{"formula": "Ga0.945Mn0.055As (film, grown by low-temperature MBE)", "source": "experimental", "Curie temperature [K]": 110}
{"formula": "ErFe8.2Mn3.8 (I4/mmm, ThMn12 type, in 50 Oe)", "source": "experimental", "Curie temperature [K]": 208}
{"formula": "Ni47Co3Mn35.5In14.5 (polycrystal, annealed ribbon)", "source": "experimental", "Curie temperature [K]": 364}
{"formula": "GdNi", "source": "experimental", "Curie temperature [K]": 72}
{"formula": "MnAs (P63/mmc, NiAs type)", "source": "experimental", "Curie temperature [K]": 313}
{"formula": "Mn3Ga (bulk)", "source": "experimental", "Curie temperature [K]": 743}
{"formula": "Pr0.6Sr0.4MnO3", "source": "experimental", "Curie temperature [K]": 310}
{"formula": "La0.4Gd0.3Ba0.3MnO3 (perovskite, apparent transition, low saturation magnetization, ferromagnetic insulating state)", "source": "experimental", "Curie temperature [K]": 150}
{"formula": "NiMnF6 (ordered VF3 type)", "source": "experimental", "Curie temperature [K]": 39}
{"formula": "CuRh1.8Cr0.2Se4", "source": "experimental", "Curie temperature [K]": 15}
{"formula": "La0.6Eu0.1Ba0.3MnO3 (R-3c, polycrystal, rhombohedral)", "source": "experimental", "Curie temperature [K]": 270}
{"formula": "Ca3Cu3(PO4)4", "source": "experimental", "Curie temperature [K]": 0.8}
{"formula": "Fe3P (crystalline compound)", "source": "experimental", "Curie temperature [K]": 716}
{"formula": "Ca3Fe3.3V1.3Ge0.4O12", "source": "experimental", "Curie temperature [K]": 424}
{"formula": "FeCr2S4 (Fd-3m, spinel, approximate)", "source": "experimental", "Curie temperature [K]": 190}
{"formula": "YFe2 (amorphous, melt-spun; evaporated and sputtered samples are spin-glass-like)", "source": "experimental", "Curie temperature [K]": 270}
{"formula": "Fe0.89Cr0.11 (Im-3m, ferrite (bcc))", "source": "experimental", "Curie temperature [K]": 1012}
{"formula": "U3Cu3Sb4 (I-43d, polycrystal, Y3Au3Sb4 type)", "source": "experimental", "Curie temperature [K]": 91}
{"formula": "La0.7Sr0.3MnO3", "source": "experimental", "Curie temperature [K]": 390}
{"formula": "Co2CrGa", "source": "experimental", "Curie temperature [K]": 495}
{"formula": "Y2Fe17 (P63/mmc, Th2Ni17 type)", "source": "experimental", "Curie temperature [K]": 327}
{"formula": "Dy1.3Cd", "source": "experimental", "Curie temperature [K]": 105}
{"formula": "Fe0.5Cu0.5Cr2S4 (spinel)", "source": "experimental", "Curie temperature [K]": 360}
{"formula": "La0.4Ce0.3Sr0.3MnO3", "source": "experimental", "Curie temperature [K]": 310}